Measurements on NH4Co(NH3)2(NO2)4 (at 589 nm, greatest principal value) yield a refractive index of 1.76.